Laboratory data

As measured, Ca4CuMn2O9 (modulated composite structure with two c repeats) is found to have a unit cell of a = 9.2 Å. Ba0.56Ti2.88Cr1.12O8 (hollandite, tetragonal) was studied experimentally, and its unit cell equals a = 10.05 Å, c = 2.95 Å. UOS (P4/nmm, PbFCl type) was studied experimentally, and its unit cell equals a = 3.84 Å, c = 6.68 Å. As measured, SrWO4 (I41/a, powder, scheelite, 623 K) is found to have a unit cell of a = 5.43 Å, c = 12.01 Å. As measured, ZrC0.98 (Fm-3m, powder, rock-salt, commercial powder, 0.5 wt% O) is found to have a unit cell of a = 4.7 Å. As measured, Cu3SnS4 (cubic) is found to have a unit cell of a = 10.74 Å. Li22Si5 (F-43m) was studied experimentally, and its unit cell equals a = 18.75 Å. NaSbF6 (Fm-3m, cubic) was studied experimentally, and its unit cell equals a = 8.2 Å. As measured, AlOBr (AlOCl type) is found to have a unit cell of a = 6.73 Å, b = 10.02 Å, c = 4.92 Å. TlSe (tetragonal) was studied experimentally, and its unit cell equals a = 8.02 Å, c = 7 Å. As measured, Ba2ZnMoO6 (Fm-3m) is found to have a unit cell of a = 8.1 Å. CaNH (rock-salt type (radical centres)) was studied experimentally, and its unit cell equals a = 5.16 Å. Cu3SbS4 (I-42m, famatinite) was studied experimentally, and its unit cell equals a = 5.38 Å, c = 10.76 Å. Fe2O3 (P4132, maghemite, γ) was studied experimentally, and its unit cell equals a = 8.35 Å. As measured, B (beta-tetragonal) is found to have a unit cell of a = 10.14 Å. As measured, Ti0.94Sn0.06 (P63/mmc, αTi, cph (Mg type)) is found to have a unit cell of a = 2.96 Å, c = 4.73 Å.